Values from experiment

As measured, Ca0.7Nd0.3Ti0.7Al0.3O3 (ceramic, at microwave frequency) is found to have a static permittivity of 44.
As measured, SiO (film, at 1-1000 kHz, evaporated film) is found to have a static permittivity of 6.
K0.5Na0.5NbO3 (ceramic) was studied experimentally, and its static permittivity equals 430.
BiFeO3 (intrinsic, GHz range, approximate) was studied experimentally, and its static permittivity equals 30.
Pb0.8Sn0.2Te (Fm-3m, NaCl type, 300 K) was studied experimentally, and its static permittivity equals 570.
As measured, GdFeO3 (real part, at submillimetre wavelengths (100-1000 GHz), near F-mode AFMR, along c, 300 K) is found to have a static permittivity of 24.7.
NaCl (rock salt) was studied experimentally, and its static permittivity equals 5.82.
SbCl3 (at 360 MHz) was studied experimentally, and its static permittivity equals 5.4.
SiO2 (quartz, along c) was studied experimentally, and its static permittivity equals 4.55.
As measured, BaTiO3 (film, approximate value, evaporated film about 1 um thick, at 1 kHz) is found to have a static permittivity of 200.
As measured, SiO2 (amorphous, film, wet thermal oxide, 150 nm thick) is found to have a static permittivity of 3.9.
Ba8ZnTa6O24 (ceramic, hexagonal perovskite, microwave frequency) was studied experimentally, and its static permittivity equals 30.5.